Experiment gives WC (polycrystal, load 80-100 g, 10 s; hot-pressed and annealed) a microindentation hardness of 1840 kgf/mm².
Experiments find that VGe2 has a microindentation hardness of 1140 kgf/mm².
Experiments find that Ag has a microindentation hardness of 25 kgf/mm².
Experiment gives SrB6 (Pm-3m, CaB6 type) a microindentation hardness of 2920 kgf/mm².
Experiment gives Au0.44In0.44Sb0.12 (Sb-saturated AuIn solid solution) a microindentation hardness of 250 kgf/mm².
Experiments find that TiB2 (bar, a-axis, along [0001]) has a microindentation hardness of 2700 kgf/mm².
Experiment gives WB2 (30 g load) a microindentation hardness of 2660 kgf/mm².
Experiment gives CoSi2 (Fm-3m, fluorite, 50 g load) a microindentation hardness of 889 kgf/mm².
Experiments find that WC (hexagonal, 20 g load) has a microindentation hardness of 2500 kgf/mm².
Experiment gives ZrSi2 (load 50 g) a microindentation hardness of 1063 kgf/mm².
Experiments find that TiSi (Pnma, B27 orthorhombic, 100 g load) has a microindentation hardness of 1040 kgf/mm².
Experiments find that CoSbTe (approximate) has a microindentation hardness of 500 kgf/mm².